Laboratory data

By experiment, one obtains for Si (at 1550 nm, approximate value) a refractive index of 3.5.
Measurements on Pr(Ag(CN)2)3(H2O)3 (at 589 nm, least principal value) yield a refractive index of 1.688.
By experiment, one obtains for BaB2O4 (at 1064 nm, β, along c) a refractive index of 1.5426.
By experiment, one obtains for Y3Al5O12 (Ia-3d, garnet, Ce-doped, approximate, for 380-780 nm) a refractive index of 1.84.
By experiment, one obtains for NH4HF2 (Pmna, at 589 nm, orthorhombic F5_8, greatest principal value) a refractive index of 1.387.
By experiment, one obtains for Mn2(OH)3Cl (Pnma, at 589 nm, kempite, greatest principal value) a refractive index of 1.698.
By experiment, one obtains for C (at 2500 nm, diamond) a refractive index of 2.382.
By experiment, one obtains for NaCl (nominal over transparency range) a refractive index of 1.53.
By experiment, one obtains for ZnTh(NO3)6(H2O)8 (at 589 nm, middle principal value) a refractive index of 1.537.
By experiment, one obtains for BaF2 (film, at 10000 nm) a refractive index of 1.395.
By experiment, one obtains for Rb4Pu(SO4)4(H2O)2 (at 589 nm, least principal value) a refractive index of 1.534.
By experiment, one obtains for ZnS (at 7000 nm) a refractive index of 2.2325.
By experiment, one obtains for Pb2As2O7 (P-1, at 589 nm) a refractive index of 2.03.
By experiment, one obtains for Tl3AsS4 (at 633 nm, along [001]) a refractive index of 2.83.
By experiment, one obtains for AsS (α (realgar), middle principal value) a refractive index of 2.59.
Measurements on AlO(OH) (Cmcm, at 589 nm, boehmite, greatest principal value) yield a refractive index of 1.665.
By experiment, one obtains for (NH4)3IrCl6(H2O) (at 589 nm, greatest principal value) a refractive index of 1.718.
Measurements on MgO (film, approximate value, antireflection coating) yield a refractive index of 1.74.
By experiment, one obtains for Zn3(PO4)2(H2O)4 (at 589 nm, parahopeite, single tabulated value) a refractive index of 1.625.
By experiment, one obtains for MnO(OH) (at 589 nm, middle principal value) a refractive index of 2.25.
Measurements on LiCa2Mn2Si5O14(OH) (at 589 nm, lithiomarsturite, middle principal value) yield a refractive index of 1.66.
Measurements on MnF2 (IV (orthorhombic high-pressure form), middle principal value) yield a refractive index of 1.49.
Measurements on BaPt(CN)4(H2O)4 (at 589 nm, monoclinic, least principal value) yield a refractive index of 1.6704.
By experiment, one obtains for BaSO4 (at 589 nm, rhombic, middle principal value) a refractive index of 1.638.
Measurements on BaSiO3 (at 656.3 nm, orthorhombic, greatest principal value) yield a refractive index of 1.673.
Measurements on CaPd(CN)4(H2O)5 (at 646 nm, orthorhombic, least principal value) yield a refractive index of 1.532.
Measurements on GaAs0.375P0.625 (polycrystal, at 780 nm, Se- or Te-doped, n~1e18 cm-3, 87 K) yield a refractive index of 3.3.
By experiment, one obtains for KMgCl3(H2O)6 (at 589 nm, carnallite, natural, New Mexico, greatest principal value) a refractive index of 1.496.
By experiment, one obtains for Al(OH)3 (at 589 nm, gibbsite, middle principal value, 298 K) a refractive index of 1.566.
Measurements on CuAl6(PO4)4(OH)8(H2O)4 (at 589 nm, turquoise, single listed index) yield a refractive index of 1.62.
By experiment, one obtains for K2CrO4 (red light, greatest principal value) a refractive index of 1.7305.
Measurements on ZrSiO4 (zircon, orientation-averaged, visible, relative to air) yield a refractive index of 1.94.